Reported measurements

Researchers measured CaFeSi2O6 (C2/c, at 535 nm, hedenbergite, natural crystal from Tunaberg, greatest principal value) and found that its refractive index is 1.7573.